In the laboratory, LiLuF4 (I41/a, scheelite) shows a band gap of 10.4 eV.